Measured properties

## LiNbO3 (R3c, d33)
Measured results
second-harmonic coefficient: -27.2 pm/V

## HIO3 (d14)
Measured results
second-harmonic coefficient: 4.5 pm/V

## MgBaF4 (at 1064 nm, d32, relative to d36 of KDP)
Measured results
second-harmonic coefficient: 0.033 pm/V

## KNbO3 (at 1064 nm, d333 (d33))
Measured results
second-harmonic coefficient: 22.3 pm/V

## KNbO3 (at 852 nm, d33)
Measured results
second-harmonic coefficient: 22.3 pm/V

## GaP (at 3390 nm, cubic, d14)
Measured results
second-harmonic coefficient: 35 pm/V

## SiC (at 1064 nm, hexagonal, d33)
Measured results
second-harmonic coefficient: 16.4 pm/V

## LiNbO3 (at 1064 nm, d22, Li/Nb = 1.083, relative to quartz d11)
Measured results
second-harmonic coefficient: 1.93 pm/V